Measured properties

In the laboratory, AlSb (indirect gap, Gamma-X) shows a pressure slope of the gap of -15 meV/GPa.
In the laboratory, SiC (F-43m, film, 3C, indirect gap, low pressure limit, absorption under pressure) shows a pressure slope of the gap of -4 meV/GPa.